As measured, Y0.6Pr0.4Ba2Cu3O7 (orthorhombic, Ba-O(4) bond, for Ba-O) is found to have a bond length of 2.9 Å. As measured, Fe3O4 (Fd-3m, spinel, octahedral B site, for Fe-O) is found to have a bond length of 2.1 Å.